Values from experiment

As measured, ThAl3 is found to have a superconducting temperature of 0.75 K. As measured, B2LuOs3 (CaCu5 type) is found to have a superconducting temperature of 4.62 K. As measured, Re0.5W0.5 (D8_b) is found to have a superconducting temperature of 5.12 K. MoReC2 (cubic) was studied experimentally, and its superconducting temperature equals 3.8 K.